Experimental results

By experiment, one obtains for TiNi (unimplanted initial state, near-surface, 298 K) a Young's modulus of 56 GPa. Measurements on Ir (Fm-3m, fcc, approximate) yield a Young's modulus of 530 GPa. By experiment, one obtains for Al2O3 (ceramic, about 95% dense (3800 kg/m3), 293 K) a Young's modulus of 350 GPa. By experiment, one obtains for ZrO2 (ceramic) a Young's modulus of 238 GPa. By experiment, one obtains for Fe (α, along [100]) a Young's modulus of 120 GPa. By experiment, one obtains for Pd (Fm-3m, fcc) a Young's modulus of 110 GPa. By experiment, one obtains for Cu (film, nanocrystalline film, 26 nm grain size) a Young's modulus of 108 GPa. By experiment, one obtains for Sm2O3 (1623 K) a Young's modulus of 103 GPa. By experiment, one obtains for Te (trigonal) a Young's modulus of 43 GPa. Measurements on Ge25Se75 (amorphous, 293 K) yield a Young's modulus of 16.1 GPa. By experiment, one obtains for Th (fcc) a Young's modulus of 70 GPa. Measurements on Ni75B17Si8 (amorphous) yield a Young's modulus of 78 GPa. Measurements on Si3N4 (amorphous, film, low-pressure CVD film) yield a Young's modulus of 270 GPa. Measurements on Mo (fibre) yield a Young's modulus of 329 GPa. Measurements on Si3N4 (amorphous, film, LPCVD) yield a Young's modulus of 208 GPa. By experiment, one obtains for Be (annealed) a Young's modulus of 290 GPa. Measurements on Cs2AgBiBr6 yield a Young's modulus of 22.6 GPa. By experiment, one obtains for Ni (electroformed) a Young's modulus of 205 GPa. By experiment, one obtains for Al a Young's modulus of 77.4 GPa. Measurements on SiO2 (quartz) yield a Young's modulus of 96 GPa. Measurements on Ce0.45Nd0.45Fe3.5Co0.5Sb12 (polycrystal, skutterudite, p-type, nanograined bulk) yield a Young's modulus of 129.7 GPa. Measurements on B4C (ceramic, sintered and HIPed, porosity below 0.5%, 22.5 mass% C (slight carbon excess)) yield a Young's modulus of 433 GPa. Measurements on Nb (cubic, 298 K) yield a Young's modulus of 103.07 GPa. By experiment, one obtains for Au (Fm-3m, fcc) a Young's modulus of 81.2 GPa.